Reported measurements

## Ag (approximate value, for Ag)
Experimental results
activation energy of diffusion: 190 kJ/mol

## Mg2SiO4 (olivine, for O, along [100])
Experimental results
activation energy of diffusion: 416 kJ/mol

## Mo (chemical diffusion, dilute solute, for C, 2053 to 2243 K)
Experimental results
activation energy of diffusion: 171.7 kJ/mol

## (ZrO2)0.1(Y2O3)0.9 (polycrystal, 10.0 mol% ZrO2-doped Y2O3, from only two temperatures, oxygen pressure 150 Torr, for O, 1695 to 1876 K)
Experimental results
activation energy of diffusion: 209 kJ/mol